Values from experiment

composition & method & unit cell \\
\hline
SnO2 (film, tetragonal, F-doped, spray pyrolysis) & experiment & a = 4.761 Å \\
Pt & experiment & a = 3.91 Å \\
HgS (F-43m, metacinnabar) & experiment & a = 5.903 Å \\
MoSi2 (tetragonal) & experiment & c = 7.886 Å \\
Mg2MnF6 (P42/mnm, rutile) & experiment & a = 4.67 Å, c = 3.11 Å \\
CaAl2(CO3)2(OH)4(H2O)3 (alumohydrocalcite) & experiment & a = 6.498 Å, b = 14.457 Å, c = 5.678 Å \\
Yb2PbS4 (orthorhombic, short axis c) & experiment & a = 11.78 Å, b = 14.08 Å \\
TiO2 (brookite, 298 K) & experiment & a = 5.447 Å, b = 9.185 Å, c = 5.145 Å \\